| compound | formation enthalpy [kJ/mol], measured |
|---|---|
| CaSO3(H2O)0.5 (298 K) | -1311.7 |
| PbCO3 (Pnma, cerussite, 298 K) | -700 |
| Mg2Al4Si3O10(OH)8 (sudoite, 298 K) | -8627 |
| (AlI3)2(PbI2)3(H2O)10 | -4694 |
| Er(NO3)3(H2O)4 (tetrahydrate) | -2429.6 |
| Fe3Si (Fm-3m, DO3) | -75.3 |
| GaSe (hexagonal, 298 K) | -159 |
| Na2MnO4 (298 K) | -1156 |
| TeI (α, 298.15 K) | -7.95 |
| CeS (298 K) | -456.47 |
| PuC (Fm-3m, NaCl type) | -45.2 |
| IBr (298 K) | -10.3 |
| NH4VO3 (298 K) | -1051 |
| FeAsO4(H2O)2 (scorodite, 298 K) | -1508.9 |
| RbOH (298.15 K) | -418.2 |
| Fe2TiO4 (ulvospinel, 298.15 K) | -1497.4 |